CaF2 (Fm-3m, fluorite, at 1 MHz) was studied experimentally, and its static permittivity equals 6.71.